Reported measurements

- NaF: bulk modulus (measured) 48.5 GPa
- AlN: bulk modulus (measured) 201 GPa
- UO2 (isothermal, 298 K): bulk modulus (measured) 210 GPa
- H2O (P63/mmc, ice Ih, adiabatic, 257 K): bulk modulus (measured) 8.9 GPa
- RbCl (Fm-3m, rock salt, adiabatic, from single-crystal elastic constants, 300 K): bulk modulus (measured) 16.33 GPa
- CaMgSi2O6 (diopside, isothermal, pressure derivative assumed 4): bulk modulus (measured) 122 GPa
- ZnSe (F-43m): bulk modulus (measured) 61.8 GPa
- Nb (isothermal): bulk modulus (measured) 175.7 GPa
- KCoF3 (Pm-3m, perovskite, adiabatic, 298 K): bulk modulus (measured) 77.3 GPa
- Cd (polycrystal, 298 K): bulk modulus (measured) 51 GPa
- URu2Si2 (fct, adiabatic, approximate): bulk modulus (measured) 137 GPa
- Na0.7WO3 (cubic, Hill average of measured adiabatic single-crystal elastic constants, 436 K): bulk modulus (measured) 139 GPa
- BeO (P63mc, wurtzite, K' fixed at 4): bulk modulus (measured) 212 GPa
- Al2O3 (film, PLD coating, amorphous matrix with 2-5 nm Al2O3 nanocrystals): bulk modulus (measured) 159.2 GPa
- NaI (isothermal, converted from adiabatic elastic data, approximate, 570 K): bulk modulus (measured) 12.3 GPa
- KBr (Fm-3m, rock salt, from stiffness constants): bulk modulus (measured) 15.1 GPa